| formula | superconducting temperature [K], experimental |
|---|---|
| ScMo6S7 (triclinic, upper end of transition, lower end 2.33 K) | 2.67 |